HAl(UO2)4(PO4)4(H2O)40 (uranospathite, tetragonal) was studied experimentally, and its unit cell equals a = 7 Å, c = 30.02 Å.
As measured, BiSBr (SbSI type) is found to have a unit cell of a = 8.02 Å, b = 4.01 Å, c = 9.7 Å.
As measured, Sc2O3 (Ia-3, cubic C-type (bixbyite)) is found to have a unit cell of a = 9.846 Å.
As measured, Nb0.1V0.9 is found to have a unit cell of a = 3.06 Å.